Values from experiment

Al2O3 (R-3c, corundum) by measurement -> thermal conductivity 24 W/(m K)
Al2O3 (ceramic, 99.8% Al2O3, 0.2% MgO, 96% dense, 873 K) by measurement -> thermal conductivity 8.4 W/(m K)
Be3Al2Si6O18 (beryl, natural aquamarine, along a, 422 K) by measurement -> thermal conductivity 4.4 W/(m K)
LiCaAlF6 (P-31c, along a) by measurement -> thermal conductivity 4.6 W/(m K)
Pt (773.15 K) by measurement -> thermal conductivity 79 W/(m K)
Ni (Fm-3m, fcc, 99.94% purity, 773 K) by measurement -> thermal conductivity 62 W/(m K)
U (373 K) by measurement -> thermal conductivity 29 W/(m K)
Cr (polycrystal, 600 K) by measurement -> thermal conductivity 81 W/(m K)
NH4H2PO4 (along c, 315 K) by measurement -> thermal conductivity 0.71 W/(m K)
TiS2 (lattice part, near-stoichiometric, approximate, in the basal plane, 300 K) by measurement -> thermal conductivity 6.4 W/(m K)
SiC (sublimed, 3.186 g/cm3, 1273 K) by measurement -> thermal conductivity 57 W/(m K)
W (Im-3m, bcc, 298 K) by measurement -> thermal conductivity 163 W/(m K)
Zn (273 to 373 K) by measurement -> thermal conductivity 106 W/(m K)
Ag (173 K) by measurement -> thermal conductivity 419 W/(m K)
Pb (573 K) by measurement -> thermal conductivity 30 W/(m K)
Rb (Im-3m, bcc, 273 K) by measurement -> thermal conductivity 58 W/(m K)
TiNbAlC (lattice part, 1300 K) by measurement -> thermal conductivity 4 W/(m K)
Au (smoothed by polynomial fit in temperature, 200 K) by measurement -> thermal conductivity 324 W/(m K)
CaF2 (345 K) by measurement -> thermal conductivity 8.5 W/(m K)
K (solid, below melting point) by measurement -> thermal conductivity 104 W/(m K)
BeO (ceramic, typical commercial ceramic, density 2.85 g/cm3) by measurement -> thermal conductivity 260 W/(m K)
U0.8Pu0.2O1.97 (873 K) by measurement -> thermal conductivity 3.3 W/(m K)
W (body-centered cubic, 273 K) by measurement -> thermal conductivity 166 W/(m K)
CrMnFeCoNi (total, approximate value, 298 K) by measurement -> thermal conductivity 10 W/(m K)
Ta (highest-purity specimen, 100 K) by measurement -> thermal conductivity 59 W/(m K)
Si (573 K) by measurement -> thermal conductivity 65 W/(m K)
SiB4 (343 K) by measurement -> thermal conductivity 9.6 W/(m K)
LiF (300 K) by measurement -> thermal conductivity 11 W/(m K)
Ca5In2Sb6 (Pbam, 700 K) by measurement -> thermal conductivity 0.83 W/(m K)
GaN (along c) by measurement -> thermal conductivity 200 W/(m K)
Ti2AlN (211 MAX phase, lattice part, sample a, 298 K) by measurement -> thermal conductivity 31 W/(m K)
Al (polycrystal, 1145 commercial-purity, annealed, 298 K) by measurement -> thermal conductivity 230 W/(m K)